composition, source, elastic constant C33 [GPa]
C8K (298 K), experimental, 48